{"formula": "ReCl6 (Curie-Weiss fit, for Re, 98 to 297 K)", "source": "measured", "effective paramagnetic moment [μB]": 2.1}